Reported measurements

composition & method & smallest direct gap [eV] \\
\hline
GaSe (at zone centre, electroreflectance, 77 K) & experiment & 2.11 \\
SrTiO3 (perovskite) & experiment & 3.75 \\
BeTe & experiment & 4.2 \\
AlAs (Γ valley, unstrained bulk) & experiment & 3.0 \\
CaO (from exciton states, 85 K) & experiment & 6.93 \\
GaP (unstrained) & experiment & 2.77 \\
Ga2O3 (R-3c, corundum) & experiment & 5.32 \\
GaAs0.295P0.705 (film, n~1e17 cm-3, optical, 77 K) & experiment & 2.44 \\
TlInSe2 (I4/mcm, TlSe type, forbidden direct transition, extrapolated to zero pressure, optical absorption) & experiment & 1.36 \\
SnSe2 (P-3m1, CdI2 type, forbidden direct transitions, optical absorption edge, 300 K) & experiment & 1.62 \\
Ga2O3 (ε (κ)) & experiment & 5.0 \\
AlSb (300 K) & experiment & 2.3 \\
CdO (polycrystal, optical, degenerate n-type, annealed at 700 C, photocurrent spectroscopy) & experiment & 2.06 \\
Si (approximate direct optical transition threshold) & experiment & 3.3 \\
In2S3 (β, optical, 300 K) & experiment & 2.03 \\
Pb5Bi18Se32 (monoclinic) & experiment & 0.4 \\
CaTiO3 (Pnma, orthorhombic perovskite, Gamma-Gamma, approximate) & experiment & 3.5 \\
SrTiO3 (cubic perovskite) & experiment & 3.75 \\
Si (E0' transition) & experiment & 3.35 \\
AlSb (Gamma-point gap) & experiment & 2.2 \\
AlSb (F-43m, zincblende, electroreflectance (electrolyte method), 298 K) & experiment & 2.22 \\
GaP (Γ1c-Γ15v transition, 300 K) & experiment & 2.8 \\
FeSi2 (approximate, vertical transition) & experiment & 0.85 \\
AlP (cubic, at Γ point, 4.2 K) & experiment & 3.6 \\
AlP (F-43m, zincblende, 300 K) & experiment & 3.56 \\
SbSI (thermoabsorption) & experiment & 2.03 \\
CdO (film, direct, at zone centre, from XES maximum and XAS onset, O K-edge XES and XAS) & experiment & 2.4 \\
Ga0.48Al0.52As (film, electroreflectance, 300 K) & experiment & 2.16 \\
Mo0.6W0.4Se2 (A exciton transition energy, exciton binding not added, piezoreflectance, 300 K) & experiment & 1.55 \\
HfO2 & experiment & 5.9 \\
AlAs (298 K) & experiment & 3.0 \\
CuSbS2 (film, 300 K) & experiment & 1.61 \\